## Pt (at 589 nm, cubic)
Experimental results
reflectance: 71.9 %

## Cr (film, at 1000 nm, electrodeposited, 100 um thick)
Experimental results
reflectance: 63 %

## Ag3AuSe2 (at 460 nm, fischesserite, Rmin, average of two)
Experimental results
reflectance: 30.1 %

## AuSb2 (aurostibite, in air, visible light, rounded)
Experimental results
reflectance: 61 %